Experimental results

composition & method & density [g/cm³] \\
\hline
PuCl3 (298 K) & experiment & 5.7 \\
MnSiO3 (298 K) & experiment & 3.72 \\
NH4Co(NH3)2(NO2)4 & experiment & 1.876 \\
LaCrO3 (perovskite) & experiment & 6.74 \\
Sb2O3 (specific gravity of pigment) & experiment & 5.75 \\
Al2O3 (ceramic, hot pressed, zero porosity, 99.5 wt% pure) & experiment & 3.97 \\
MnCO3 (rhodochrosite) & experiment & 3.663 \\
CaCO3 (vaterite, 298 K) & experiment & 2.653 \\